{"formula": "PbSe (Fm-3m, NaCl-type, to orthorhombic GeS-type structure, approximate)", "source": "measured", "transition pressure [kbar]": 43}
{"formula": "Si (semiconductor to metallic phase)", "source": "measured", "transition pressure [kbar]": 125}
{"formula": "InAs (Fm-3m, rocksalt, to beta-tin structure, 298 K)", "source": "measured", "transition pressure [kbar]": 170}
{"formula": "Te (trigonal, to monoclinic metallic phase, approximate)", "source": "measured", "transition pressure [kbar]": 40}
{"formula": "SmS (to golden intermediate-valence phase)", "source": "measured", "transition pressure [kbar]": 6}
{"formula": "AgI (zincblende/wurtzite, to rocksalt)", "source": "measured", "transition pressure [kbar]": 3}
{"formula": "CdTe (to NaCl structure)", "source": "measured", "transition pressure [kbar]": 35.5}
{"formula": "InSb", "source": "measured", "transition pressure [kbar]": 23}
{"formula": "KI (Fm-3m, rock salt, to CsCl structure, 298 K)", "source": "measured", "transition pressure [kbar]": 17.8}
{"formula": "I (base-centered orthorhombic (molecular), insulator-metal transition within the molecular phase, no structural change)", "source": "measured", "transition pressure [kbar]": 180}
{"formula": "NiS2 (Pa-3, pyrite, semiconductor to metal, approximate value, 298 K)", "source": "measured", "transition pressure [kbar]": 30}
{"formula": "Si (Fd-3m, diamond, to beta-Sn structure)", "source": "measured", "transition pressure [kbar]": 125}